Y2Co17 (R-3m, Th2Zn17 type, approximate) by measurement -> resistivity 50 μΩ cm
TiSi2 (film, co-sputtered, sintered at 900 C) by measurement -> resistivity 25 μΩ cm
Ga (along principal axis II of the resistivity tensor, along principal axis II, 273 K) by measurement -> resistivity 16.1 μΩ cm
Tl (293 K) by measurement -> resistivity 16.6 μΩ cm
La (Im-3m, γ, 1163 K) by measurement -> resistivity 126 μΩ cm
C (graphite, recrystallized pyrolytic graphite, type B, along c, 298 K) by measurement -> resistivity 44000 μΩ cm
Hf by measurement -> resistivity 33.1 μΩ cm
Ni0.55Fe0.05Co0.40 (film, thin film, magnetisation perpendicular to current) by measurement -> resistivity 41.5 μΩ cm